Measured properties

formula	optical gap (experimental) [eV]
Ge0.07GaN (P63mc, film, 2.1e+17 carriers per cm³, wurtzite, direct, n-type, sputtered at 200 C, N-deficient, UV-Vis Tauc plot, 298 K)	3.09
Si0.78Ge0.22 (amorphous, film, hydrogenated (a-SiGe:H), Tauc plot)	1.6
Sb2O3 (cubic)	4.0
ZnO (P63mc, film, wurtzite, analysed as indirect, 200 nm polycrystalline film, annealed at 300 C, absorption, 298 K)	3.25
Cu2O (film, passive film on the metal, photocurrent spectroscopy)	1.86
CuSbS2 (film, film from annealed Sb2S3/Cu 50 nm, some Cu2S present, Tauc plot)	1.5
Ga2O3 (β, near-edge absorption, E parallel to [100], along [100])	4.59
ZnO (film, degenerately Al-doped (2 wt% Al2O3 target), sputtered at 2.19 W/cm2, -112 V bias, Tauc plot from transmittance)	3.71
SiC (amorphous, film, indirect Tauc fit, film on glass substrate, optical absorption)	2.07
EuO (absorption edge, 298 K)	1.2
WS2 (monolayer, trigonal prismatic)	1.95
Al0.2Ga0.8N (film, n-type, on sapphire, transmission cut-off near 320 nm, optical transmission, 298 K)	3.88
Ta2O5 (amorphous, film, Tauc-Lorentz gap, sputtered at 5 W/cm2, 0.3 Pa, O2 0.07, spectroscopic ellipsometry)	4.08
Zn0.98V0.02O (direct gap, UV-vis Tauc plot)	3.12
Sn2S3 (Pnma, film, orthorhombic)	0.95
C (amorphous, film, diamond-like amorphous carbon, pulsed laser-arc, deposited at 23 C, >80% sp3)	2.0
NiPS3 (charge-transfer gap, antiferromagnetic state, approximate, optical absorption, 20 K)	1.8
NiO (film, cubic, sol-gel film annealed at 400 C, optical absorption, 298 K)	3.86
Si0.434Ge0.566 (amorphous, film, hydrogenated (a-SiGe:H), Tauc gap, Ge fraction from XPS, Tauc plot)	1.56
BN (F-43m, zincblende, absorption edge, approximate, optical absorption)	6.3
CdS (film, direct, chemical bath deposited at 80 C, UV-vis Tauc plot)	2.38
CuSbS2 (film, direct, p-type, chemical bath deposited, annealed 400 C)	1.52
KTaO3 (Pm-3m, perovskite, cubic, absorption edge)	3.75
WO3 (powder, diffuse reflectance)	2.59